Measured properties

formula	refractive index (lab-measured)
KH2PO4 (at 546 nm, KDP, in the basal plane)	1.5
Ca2SiO4 (at 589 nm, β (larnite), least principal value)	1.7
Mg2B2O5 (P21/c, at 589 nm, suanite, middle principal value)	1.6
MnSiO3 (P-1, at 589 nm, rhodonite, natural mineral, some Ca substituting for Mn, middle principal value)	1.7
Cu3(CO3)2(OH)2 (at 589 nm, least principal value)	1.7
NH4I (Fm-3m, at 656 nm, rock-salt)	1.7
TiO2 (n_infinity, electronic long-wavelength limit, in the basal plane)	2.4
SnO2 (at 589 nm, cassiterite, greatest principal value)	2.1
Mn9Mg4Zn2As2Si2O17(OH)14 (R-3c, at 589 nm, mcgovernite, in the basal plane)	1.8
CaMnSiO4 (Pnma, at 589 nm, glaucochroite, olivine type, natural mineral, middle principal value)	1.7
AgCl (at 10000 nm, 297.05 K)	2
Li2SiO3 (Cmc21, at 589 nm, greatest principal value)	1.6
PbSO4 (at 589 nm, greatest principal value)	1.9
HgGa2S4 (at 1064 nm, in the basal plane, 298 K)	2.6
K4CdCl6 (at 589 nm, middle principal value)	1.6
Zn3(PO4)2(H2O)4 (at 589 nm, greatest principal value)	1.6
CsTi(SO4)2(H2O)12 (at 589 nm, alum)	1.5
Fe2O3 (R-3c, at 686 nm, hematite, in the basal plane)	3
YbF2 (at 589 nm)	1.6
Au (at 633 nm)	0.12
CaMgSi2O6 (at 589 nm, diopside, middle principal value)	1.7
Ca1.7Mg0.3SiO4 (at 589 nm, greatest principal value)	1.7
LiTaO3 (R3c, at 633 nm, congruent composition, along c)	2.2
PbWO4 (at 589 nm, raspite, greatest principal value)	2.3